Measured properties

Task: give the experimental result for Sr (enthalpy of sublimation at 25 C, 298 K).
Answer: cohesive energy 177 kJ/mol

Q: What cohesive energy has been measured for Lu (heat of sublimation at 25 C, 298 K)?
A: 428 kJ/mol.

Task: give the experimental result for Ir (enthalpy of atomization at 298 K, 298 K).
Answer: cohesive energy 665 kJ/mol

Task: give the experimental result for V (bcc, atomization enthalpy at 298 K, 298 K).
Answer: cohesive energy 514 kJ/mol

Task: give the experimental result for K (enthalpy of atomization at 298 K, 298 K).
Answer: cohesive energy 89 kJ/mol

Task: give the experimental result for Si (standard enthalpy of atomization).
Answer: cohesive energy 450 kJ/mol

Q: What cohesive energy has been measured for LiBr?
A: 614 kJ/mol.

Q: What cohesive energy has been measured for Fe (heat of sublimation)?
A: 417 kJ/mol.

Q: What cohesive energy has been measured for Tc (sublimation enthalpy)?
A: 678 kJ/mol.

Task: give the experimental result for Bi (standard enthalpy of atomization).
Answer: cohesive energy 207 kJ/mol

Task: give the experimental result for Cu (standard atomisation enthalpy).
Answer: cohesive energy 339 kJ/mol

Task: give the experimental result for Au (atomization energy).
Answer: cohesive energy 368 kJ/mol